[measured] Cs2SnCl6 (relative to BaSnO3 source, for Sn, 80 K): isomer shift = 0.45 mm/s
[measured] SbBr3 (relative to 121SnO2; centre shift, including second-order Doppler term, for Sb, 78 K): isomer shift = -13.9 mm/s
[measured] Sn (α, 119Sn, against BaSnO3 at 300 K, for Sn): isomer shift = 1.995 mm/s
[measured] KMg3AlSi3O10(OH)2 (phlogopite, relative to metallic iron; Fe2+ substituent, trans octahedral site, for Fe, 298 K): isomer shift = 1.17 mm/s
[measured] SnO (α, relative to grey Sn, for Sn): isomer shift = 0.74 mm/s
[measured] SbCl5 (relative to Ca121mSnO3 at 4.2 K, for Sb, 4.2 K): isomer shift = -3.41 mm/s
[measured] Fe0.7Si0.3 (powder, average over hyperfine field distribution, relative to alpha-Fe at room temperature, for Fe, 77 K): isomer shift = 0.38 mm/s
[measured] Ca2Mg4.7Fe0.3Si8O22(OH)2 (amphibole, relative to Fe; octahedral Fe2+, area fraction 0.59, for Fe, 77 K): isomer shift = 1.27 mm/s